La0.8Ca0.2Cr0.87Co0.1Fe0.03O3 (powder, orthorhombic perovskite) | experimental | unit cell a = 5.516 Å, b = 7.772 Å, c = 5.481 Å
Co3V2O8 | experimental | unit cell a = 6.03 Å, b = 11.486 Å, c = 8.312 Å
Cu26V2Ge6S32 (cubic) | experimental | unit cell a = 10.629 Å
SiO2 (low tridymite) | experimental | unit cell a = 9.88 Å, b = 17.1 Å, c = 16.3 Å
YBa2Cu2.9Ni0.1O6.93 (ceramic, annealed 800 C in N2, then reoxygenated) | experimental | unit cell a = 3.821 Å, b = 3.884 Å, c = 11.678 Å
ZnO (P63mc, film, wurtzite, ALD film on GaN annealed at 950 C) | experimental | unit cell c = 5.18 Å
AgAuS (petrovskaite) | experimental | unit cell a = 4.943 Å, b = 6.67 Å, c = 7.221 Å
Si3N4 (P31c, α) | experimental | unit cell a = 7.754 Å, c = 5.622 Å
Na3(UO2)2F3(OH)4(H2O)2 | experimental | unit cell a = 15.125 Å, b = 6.941 Å, c = 11.257 Å
Am (P63/mmc, α, double hcp, 293 K) | experimental | unit cell c = 11.2 Å
CaSO4 (anhydrite) | experimental | unit cell a = 6.99 Å, b = 7 Å, c = 6.24 Å
BaTiO3 (powder, tetragonal, unmilled powder) | experimental | unit cell a = 3.988 Å, c = 4.038 Å
TiSe2 (P-3m1) | experimental | unit cell a = 3.533 Å
Li3AlP2 (orthorhombic) | experimental | unit cell a = 11.471 Å
Sm6Ge2.5S14 (hexagonal) | experimental | unit cell a = 9.94 Å, c = 5.82 Å
FeAsS (arsenopyrite, C1121/d setting, unique axis c) | experimental | unit cell a = 6.546 Å, b = 9.451 Å, c = 5.649 Å
Fe0.5Ni0.5P3 (Im-3, skutterudite) | experimental | unit cell a = 7.753 Å
KLiMn2Si4O12 (norrishite 1M) | experimental | unit cell a = 5.289 Å, b = 8.914 Å, c = 10.062 Å
SrGd2Se4 (I-43d, Th3P4 type) | experimental | unit cell a = 8.895 Å
PH4Br (P4/nmm, powder, tetragonal) | experimental | unit cell a = 6.042 Å, c = 4.378 Å
PaO2F (orthorhombic) | experimental | unit cell a = 6.894 Å, b = 12.043 Å, c = 4.143 Å
BaCO3 (cubic, 1348 K) | experimental | unit cell a = 6.954 Å
La1.3Sr0.7Ca0.5Y0.5Cu2O5.95 (I4/mmm, ceramic, tetragonal 326 structure) | experimental | unit cell a = 3.817 Å, c = 19.584 Å
NaInO2 (R-3m, α-NaFeO2 type) | experimental | unit cell c = 16.39 Å
BaHo0.5Ta0.5O3 (perovskite) | experimental | unit cell a = 8.442 Å
K5V3F14 (P4/mnc, chiolite type) | experimental | unit cell a = 7.71 Å, c = 11.57 Å
InSb (diamond-like) | experimental | unit cell a = 6.479 Å
YBa2Cu3O7 (orthorhombic, oxygen content 7-x, x small) | experimental | unit cell a = 3.82 Å, b = 3.89 Å, c = 11.7 Å
Ce0.99Co4Sb9.65Ge2.51 (powder, filled skutterudite) | experimental | unit cell a = 8.945 Å
ErBe13 (Fm-3c, NaZn13 type) | experimental | unit cell a = 10.215 Å
Ca2Dy8(SiO4)6O2 (P63/m, apatite) | experimental | unit cell a = 9.37 Å, c = 6.81 Å
SiO2 (low (α) tridymite, orthorhombic) | experimental | unit cell a = 8.74 Å, b = 5.04 Å, c = 8.24 Å